Task: give the experimental result for GaFeO3 (Pna21, orthorhombic Pc21n, to orthorhombic Pbnm, onset on increasing pressure, complete at 45 GPa).
Answer: transition pressure 25 GPa

Task: give the experimental result for ZrW2O8 (cubic, to orthorhombic, irreversible, onset).
Answer: transition pressure 0.21 GPa